Measured properties

composition & method & diffusion prefactor D0 [cm²/s] \\
\hline
Si (for Bi) & experiment & 2200 \\
CsC24 (stage-2 graphite intercalation compound, for Cs) & experiment & 0.00043 \\